Laboratory data

CsPbIBr2 (film, α, undoped, spin-coated film) by measurement -> work function 4.59 eV
Ca by measurement -> work function 2.91 eV
Li by measurement -> work function 2.9 eV
TaC (approximate, in vacuum) by measurement -> work function 3.7 eV
W (Richardson plot, bulk metal) by measurement -> work function 4.54 eV
Ca24Al28O64 (C12A7 electride, electrons in cages) by measurement -> work function 2.4 eV
Ba (photocathode, photoelectric threshold) by measurement -> work function 2.5 eV
Pd ((100) face) by measurement -> work function 5.48 eV
Si ((100) face, p-type, less well substantiated) by measurement -> work function 4.91 eV
NbB2 (extrapolated to 0 K from linear high-temperature dependence) by measurement -> work function 4.03 eV
Al (approximate value) by measurement -> work function 4.1 eV
Ru ((10-10) face) by measurement -> work function 4.6 eV
C by measurement -> work function 4.82 eV
Sr (fcc) by measurement -> work function 2.6 eV
Au (typical value) by measurement -> work function 5.4 eV
Nd (hexagonal) by measurement -> work function 3.3 eV